Measured properties

composition & method & unit cell \\
\hline
YB4 (P4/mbm, UB4 type, 298 K) & experiment & c = 4.017 Å \\
Mg2Ni (hexagonal) & experiment & a = 5.19 Å, c = 13.22 Å \\
CoNb2O6 (niobite (columbite) type) & experiment & a = 14.12 Å, b = 5.7 Å, c = 5.04 Å \\
BPS4 (β, monoclinic) & experiment & a = 10.38 Å, b = 6.05 Å, c = 6.69 Å \\
SmRh3 (P63/mmc, CeNi3 type) & experiment & c = 17.46 Å \\
Zr2.86(N0.88O0.12)4 (I-43d, cubic Th3P4 type) & experiment & a = 6.755 Å \\
Nb (Im-3m, bcc) & experiment & a = 3.304 Å \\
Na12Mn7(SO4)13(H2O)15 (R-3, loeweite type, trigonal) & experiment & a = 19.109 Å, c = 13.524 Å \\
LaRhO3 (orthorhombic, Pnma setting) & experiment & a = 5.7 Å, b = 7.897 Å, c = 5.524 Å \\
NaDyS2 (R-3m, α-NaFeO2 type) & experiment & a = 3.978 Å, c = 19.92 Å \\
Fe2P (C22 type) & experiment & a = 5.864 Å, c = 3.46 Å \\
AgI (γ) & experiment & a = 6.498 Å \\
NdCuSn (P63/mmc, CaIn2 type) & experiment & a = 4.562 Å, c = 7.614 Å \\
Cd (film, hexagonal, 1936 data, probably old angstrom (kX) scale, 322 K) & experiment & c = 5.615 Å \\
NbH0.11 (Im-3m, α, bcc) & experiment & a = 3.307 Å \\
La2Pd2O5 (P42/m, powder) & experiment & a = 6.686 Å, c = 5.616 Å \\
KZr2(PO4)3 (hexagonal axes) & experiment & a = 8.71 Å, c = 23.89 Å \\
Al2CO (P63mc, wurtzite) & experiment & a = 3.17 Å, c = 5.06 Å \\
Ba2SiS4 (orthorhombic) & experiment & c = 12.026 Å \\
ZrNi5 (F-43m, C15b) & experiment & a = 6.702 Å \\
Ba2Zn3P10O30 & experiment & a = 21.738 Å, b = 5.356 Å, c = 10.748 Å \\
Cu(N3)2 & experiment & a = 13.454 Å, b = 3.079 Å, c = 9.084 Å \\
Cu2ZnSiS4 (orthorhombic, wurtzite-derived) & experiment & c = 6.137 Å \\
Hf4N3 (rhombohedral) & experiment & a = 3.214 Å, c = 31.16 Å \\
CsCdLuTe3 (orthorhombic) & experiment & a = 4.444 Å, b = 16.841 Å, c = 11.672 Å \\
H2O (P63/mmc, ice Ih) & experiment & a = 4.511 Å, c = 7.351 Å \\
Y2O3 (bcc) & experiment & a = 10.601 Å \\
CeS (cubic) & experiment & a = 5.778 Å \\
MnF2 (P42/mnm, powder, rutile, 770 K) & experiment & a = 4.886 Å, c = 3.335 Å \\
Sr10(PO4)6F2 (P63/m, apatite) & experiment & a = 9.717 Å \\
Pb2(UO2)(PO4)2 (parsonsite) & experiment & a = 6.842 Å, b = 10.383 Å, c = 6.67 Å \\
Sr1.4La0.4Ba0.2FeMoO6 (Fm-3m, polycrystal, cubic double perovskite) & experiment & a = 7.915 Å \\